{"formula": "AlN (P63mc, film, wurtzite, epitaxial film)", "source": "experimental", "elastic constant C44 [GPa]": 118}
{"formula": "(ZrO2)0.919(Y2O3)0.081 (cubic)", "source": "experimental", "elastic constant C44 [GPa]": 55}
{"formula": "MgO (periclase, 80 K)", "source": "experimental", "elastic constant C44 [GPa]": 157}
{"formula": "Gd3Sc2Ga3O12 (Ia-3d, garnet)", "source": "experimental", "elastic constant C44 [GPa]": 80}
{"formula": "Ti0.62V0.38 (Im-3m, bcc, 300 K)", "source": "experimental", "elastic constant C44 [GPa]": 41}
{"formula": "KCl (Fm-3m, NaCl type, 298 K)", "source": "experimental", "elastic constant C44 [GPa]": 6.3}
{"formula": "Co (hexagonal, 293 K)", "source": "experimental", "elastic constant C44 [GPa]": 76}
{"formula": "PbMoO4 (tetragonal, 298 K)", "source": "experimental", "elastic constant C44 [GPa]": 27}
{"formula": "La3Ga5.5Ta0.5O14 (langasite type)", "source": "experimental", "elastic constant C44 [GPa]": 51}
{"formula": "RbCl", "source": "experimental", "elastic constant C44 [GPa]": 5}
{"formula": "ZnTe (298 K)", "source": "experimental", "elastic constant C44 [GPa]": 31}
{"formula": "(ZrO2)0.8212(Y2O3)0.1788 (cubic, 473 K)", "source": "experimental", "elastic constant C44 [GPa]": 67}
{"formula": "Rb (Im-3m, bcc, extrapolated to 4.2 K from 78-170 K data, 4.2 K)", "source": "experimental", "elastic constant C44 [GPa]": 2.2}
{"formula": "LiNbO3", "source": "experimental", "elastic constant C44 [GPa]": 60}
{"formula": "Al2O3 (sapphire, shear modulus on the basal plane, 298 K)", "source": "experimental", "elastic constant C44 [GPa]": 147}
{"formula": "Ni2MnGa (Fm-3m, L2_1 austenite, near-stoichiometric, 300 K)", "source": "experimental", "elastic constant C44 [GPa]": 103}
{"formula": "InSb (F-43m, zincblende)", "source": "experimental", "elastic constant C44 [GPa]": 30}
{"formula": "NaCl (adiabatic, 300 K)", "source": "experimental", "elastic constant C44 [GPa]": 13}
{"formula": "HgTe", "source": "experimental", "elastic constant C44 [GPa]": 23}
{"formula": "KCl (cubic, 298 K)", "source": "experimental", "elastic constant C44 [GPa]": 6.3}
{"formula": "Si (298 K)", "source": "experimental", "elastic constant C44 [GPa]": 80}
{"formula": "CsI (Pm-3m, CsCl type, 286 K)", "source": "experimental", "elastic constant C44 [GPa]": 6.4}
{"formula": "InSb (F-43m, ZnS type, adiabatic)", "source": "experimental", "elastic constant C44 [GPa]": 30}
{"formula": "PbTe (Fm-3m, rock salt, 300 K)", "source": "experimental", "elastic constant C44 [GPa]": 13}